Measured properties

By experiment, one obtains for TiO2 (tetragonal, 298 K) an elastic constant C11 of 270 GPa. By experiment, one obtains for KCl (Fm-3m, NaCl type, 298 K) an elastic constant C11 of 40.69 GPa.